Values from experiment

[measured] U (powder, β, tetragonal, X-ray density, 993 K): density = 18.11 g/cm³
[measured] Li7VN4 (P-43n, fluorite superstructure): density = 2.33 g/cm³
[measured] Mg2(CO3)(OH)2(H2O)3 (artinite, measured specific gravity): density = 2.02 g/cm³
[measured] SiO2 (low cristobalite (β-cristobalite in the source's naming), synthetic): density = 2.35 g/cm³
[measured] Zn0.6Cu0.4Cr0.5Gd0.04Fe1.46O4 (Fd-3m, powder, cubic spinel, X-ray density): density = 5.45 g/cm³
[measured] Zn3TeMo6O24(H2O)20: density = 3.11 g/cm³
[measured] PbBi2S4 (galenobismutite): density = 7.04 g/cm³
[measured] MnO (manganosite): density = 5.4 g/cm³
[measured] LiAlSi4O10 (petalite, specific gravity of mineral): density = 2.4 g/cm³
[measured] (CdSO4)3(H2O)8: density = 3.05 g/cm³
[measured] CaSiO3 (P21, parawollastonite): density = 2.913 g/cm³
[measured] NH4Cl (solid, cubic crystal system): density = 1.527 g/cm³
[measured] Sb2O3 (Fd-3m, senarmontite, natural mineral): density = 5.57 g/cm³
[measured] Al2O3 (ceramic, α, 99.9% pure, fine-grained): density = 3.96 g/cm³
[measured] K2U2O4(VO4)2(H2O)3 (carnotite): density = 4.5 g/cm³
[measured] BPO4: density = 2.81 g/cm³
[measured] Pu (δ′, 733 K): density = 16.01 g/cm³
[measured] Se (trigonal): density = 4.82 g/cm³
[measured] ZrTe5 (Cmcm): density = 6.102 g/cm³
[measured] NH4Br (solid, printed as specific gravity): density = 2.43 g/cm³
[measured] Pb3U8O24(OH)6(H2O)3 (Pnma, curite): density = 7.37 g/cm³
[measured] SiF4 (90 K): density = 2.133 g/cm³
[measured] MgB2 (P6/mmm): density = 2.6 g/cm³
[measured] Cs2TeI6 (Fm-3m, cubic): density = 4.7 g/cm³